Reported measurements

- AgCl (for Ag): Frenkel pair formation energy (measured) 31 kcal/mol
- AgBr (standard enthalpy of cation Frenkel reaction, for Ag): Frenkel pair formation energy (measured) 29 kcal/mol